Mo7Ir3 is a metal ($E_g$ = 0 eV). RbMoO3(IO3)'s bandgap is 3.1 eV.